Values from experiment

Zr (P63/mmc, hcp, textured rod samples, in the basal plane, 273 K) by measurement -> Young's modulus 100.81 GPa
Al2O3 (polycrystal, commercial continuous fibre, 20 um diameter) by measurement -> Young's modulus 379 GPa
SiO2 (amorphous, film, thermal oxide) by measurement -> Young's modulus 70 GPa
Zn by measurement -> Young's modulus 107.87 GPa
Pt by measurement -> Young's modulus 175 GPa
Al (293 K) by measurement -> Young's modulus 68.6 GPa
TiC by measurement -> Young's modulus 413 GPa
Y2O3 (Ia-3, bixbyite) by measurement -> Young's modulus 175 GPa
Al by measurement -> Young's modulus 76 GPa
Au (polycrystal, bonding wire, >99.99% purity) by measurement -> Young's modulus 79 GPa
Fe (293 K) by measurement -> Young's modulus 207.9 GPa
Li3PS4 (amorphous, 75Li2S-25P2S5 glass, approximate) by measurement -> Young's modulus 17 GPa